As measured, IrS2 (298 K) is found to have a formation enthalpy of -126 kJ/mol.

Zn3(PO4)2(H2O)4 (hopeite, 298 K) was studied experimentally, and its formation enthalpy equals -4093.5 kJ/mol.

HgTe was studied experimentally, and its formation enthalpy equals -33.89 kJ/mol.

As measured, LiF (298 K) is found to have a formation enthalpy of -612.1 kJ/mol.

PtI2 (298 K) was studied experimentally, and its formation enthalpy equals -17.15 kJ/mol.

Cd3(AsO4)2 (298.15 K) was studied experimentally, and its formation enthalpy equals -1934.3 kJ/mol.

As measured, TaC0.958 (298 K) is found to have a formation enthalpy of -132 kJ/mol.

V5Si3 was studied experimentally, and its formation enthalpy equals -401.7 kJ/mol.

NaBH4 was studied experimentally, and its formation enthalpy equals -192 kJ/mol.

Fe2O3 (298 K) was studied experimentally, and its formation enthalpy equals -816.7 kJ/mol.

As measured, PBr5 is found to have a formation enthalpy of -276.3 kJ/mol.

FeSb (298 K) was studied experimentally, and its formation enthalpy equals -10 kJ/mol.

MgTiO3 was studied experimentally, and its formation enthalpy equals -1576.2 kJ/mol.

As measured, HgTeO3 is found to have a formation enthalpy of -441.62 kJ/mol.

As measured, BaCO3 (298 K) is found to have a formation enthalpy of -1217 kJ/mol.

Ag9GaSe6 (298 K) was studied experimentally, and its formation enthalpy equals -413.1 kJ/mol.